formula & method & activation energy of diffusion [kcal/mol] \\
\hline
Pt (for Ni) & experiment & 43.1 \\
Fe0.82V0.18 (polycrystal, for Fe, 1153 to 1473 K) & experiment & 61.7 \\
Al (for Mg, 667 to 928 K) & experiment & 31.15 \\
Cu0.92Be0.08 (for Be, 973 to 1123 K) & experiment & 37 \\
Mo (bcc, for Mo) & experiment & 104.5 \\
Cu0.96Zn0.04 (for Zn, 1073 K) & experiment & 40 \\
Pb (bulk self-diffusion, for Pb) & experiment & 24.2 \\
CuZn (β-brass, disordered state, fit above the 468 C ordering temperature, for Cu) & experiment & 22.74 \\
Cu0.883Al0.117 (polycrystal, for Cu, 1073 to 1313 K) & experiment & 47.2 \\
NaCl (high-temperature branch, above 550 C, for Na) & experiment & 41.4 \\
Ti (Im-3m, bcc, iodide Ti, purity >99.9%, Fe-59 tracer, for Fe, 1177 to 1557 K) & experiment & 32 \\
Al (polycrystal, for Zn, 613 to 893 K) & experiment & 28.75 \\
Li (polycrystal, for Au, 320 to 426 K) & experiment & 10.49 \\
Ag (for Cd, 865 to 1210 K) & experiment & 41.69 \\
Ag (interdiffusion, 0-2 at.% Cu, for Cu, 1023 to 1073 K) & experiment & 43.9 \\
Nb (self-diffusion, for Nb) & experiment & 96 \\
H2O (ice, self-diffusion, for H2O) & experiment & 13.5 \\
Cr0.1169Ni0.8831 (polycrystal, for Cr, 1223 to 1523 K) & experiment & 54.7 \\
Ti (polycrystal, β, first of two Arrhenius terms, for P, 1223 to 1873 K) & experiment & 24.1 \\
InSb (F-43m, zinc blende, for Sn, 673 to 785 K) & experiment & 17.3 \\
GaAs (F-43m, zinc blende, for Se, 1298 to 1473 K) & experiment & 95.9 \\
Ag (for Sn, 865 to 1210 K) & experiment & 39.3 \\
U0.11Zr0.89 (polycrystal, for Zr, 1173 to 1338 K) & experiment & 49.1 \\
Ti (polycrystal, β, low-activation-energy term of two-exponential fit, for Nb, 1273 to 1923 K) & experiment & 34.9 \\